Experimental results

[experimental] CaSO4(H2O)2 (gypsum): unit cell = a = 5.68 Å, b = 15.18 Å, c = 6.29 Å
[experimental] BiFeO3 (film, 200 nm thick strained epitaxial film on SrTiO3, pseudocubic cell, c/a 1.016): unit cell = a = 3.935 Å
[experimental] Ba2MnSe3 (Ba2MnS3 type, orthorhombic, 298 K): unit cell = a = 9.135 Å, b = 4.471 Å, c = 17.736 Å
[experimental] VO: unit cell = a = 4.068 Å